Laboratory data

compound & method & Vickers hardness [GPa] \\
\hline
Ti55C45 (Fm-3m, ceramic, NaCl type, hot pressed, submicron grains) & experiment & 22 \\
Si (Fd-3m, diamond cubic, 673 K) & experiment & 5.6 \\
Y3Al5O12 (along [111]) & experiment & 13 \\
Si3N4 (ceramic, hot-pressed with 8 mol% Y2O3, 1 mol% ZrO2, 1 mol% Al2O3) & experiment & 16 \\
Y2.97Nd0.03Al5O12 (ceramic, mean over 0.2-5 kg loads) & experiment & 12 \\
La2Zr2O7 (Fd-3m, ceramic, pyrochlore, 92.56% dense, sol-gel, sintered at 1600 C for 24 h, 298 K) & experiment & 8.7 \\
Re & experiment & 2.5 \\
RbBr (Fm-3m, NaCl structure, 298 K) & experiment & 0.078 \\
Y3Al5O12 (298 K) & experiment & 18 \\
BeO (ceramic, purity >99.5%) & experiment & 12 \\
Al2O3 (ceramic, 99.8% dense, grain size 0.31 um) & experiment & 21 \\
BN (superhard form of BN) & experiment & 48 \\